In the laboratory, Mg3Al2(SiO4)3 (Ia-3d, pyrope garnet, 313 K) shows a linear thermal expansion coefficient of 8.27 10⁻⁶/K.
In the laboratory, CaMnO3 (Pnma, powder, orthorhombic perovskite, in air, average from cube root of cell volume, 298 to 973 K) shows a linear thermal expansion coefficient of 13.6 10⁻⁶/K.